Values from experiment

- LaF3 (at 546.1 nm, in the basal plane): refractive index (measured) 1.6058